Reported measurements

Task: give the experimental result for CaCO3 (293 K).
Answer: density 2.7102 g/cm³

Q: What density has been measured for B2O3 (amorphous, glass)?
A: 1.792 g/cm³.

Task: give the experimental result for Na2Fe2Al(PO4)3 (P21/c, wyllieite, natural mineral with minor Mn, Mg, Ca).
Answer: density 3.601 g/cm³

Q: What density has been measured for MgO (fcc)?
A: 3.58 g/cm³.

Q: What density has been measured for MgY2S4 (Pnma, α, Yb3S4 type, low-temperature modification)?
A: 3.64 g/cm³.

Task: give the experimental result for CaHPO4.
Answer: density 2.9 g/cm³

Task: give the experimental result for Li2TiO3 (ceramic, β, biphasic sample, nominal 90 mol% Li2TiO3 in Li4SiO4).
Answer: density 3.411 g/cm³

Q: What density has been measured for CaB3O3(OH)5(H2O)4 (P21/c, inyoite, measured specific gravity)?
A: 1.875 g/cm³.

Task: give the experimental result for LiCl(H2O) (P42/nmc, tetragonal).
Answer: density 1.78 g/cm³

Q: What density has been measured for CaMgPO4F (isokite)?
A: 3.24 g/cm³.

Task: give the experimental result for Tb2(SO4)3(H2O)8 (X-ray density).
Answer: density 3.06 g/cm³

Task: give the experimental result for Bi (printed as specific gravity).
Answer: density 9.75 g/cm³

Task: give the experimental result for HgS (P3221, α, trigonal).
Answer: density 8.09 g/cm³

Task: give the experimental result for Cu2GeTe3 (tetragonal, X-ray density).
Answer: density 6.13 g/cm³

Task: give the experimental result for CuS (P63/mmc, covellite).
Answer: density 4.8 g/cm³

Task: give the experimental result for RhF6 (cubic, 298 K).
Answer: density 3.1 g/cm³

Q: What density has been measured for TlClO4 (298 K)?
A: 4.8 g/cm³.

Q: What density has been measured for Ca (specific gravity)?
A: 1.55 g/cm³.

Q: What density has been measured for PbCO3?
A: 6.55 g/cm³.

Task: give the experimental result for Cu (ccp, 293 K).
Answer: density 8.94 g/cm³

Q: What density has been measured for (NH4)3NbO8?
A: 2.17 g/cm³.

Task: give the experimental result for Cu6GeWSe8 (polycrystal, cubic, calculated from lattice parameter).
Answer: density 6.104 g/cm³

Task: give the experimental result for SbAs (allemontite).
Answer: density 6.2 g/cm³

Task: give the experimental result for Cs (Im-3m, bcc (A2), 293 K).
Answer: density 1.883 g/cm³

Q: What density has been measured for NbO2 (293 K)?
A: 5.9 g/cm³.

Task: give the experimental result for NiFe2O4 (Fd-3m, spinel, X-ray density, synthetic).
Answer: density 5.368 g/cm³

Q: What density has been measured for MgPtCl6(H2O)6?
A: 2.69 g/cm³.

Task: give the experimental result for NaFeRuO4 (Pnma, CaFe2O4 type, directly measured, not X-ray density).
Answer: density 5.46 g/cm³

Q: What density has been measured for PbBr2 (orthorhombic)?
A: 6.63 g/cm³.

Q: What density has been measured for HfB2 (hexagonal)?
A: 11.01 g/cm³.

Task: give the experimental result for Gd3Fe5O12 (Ia-3d, powder, garnet, X-ray density, glycine/nitrate ratio 1).
Answer: density 6.47 g/cm³

Q: What density has been measured for U3Si (tetragonal, theoretical density)?
A: 15.58 g/cm³.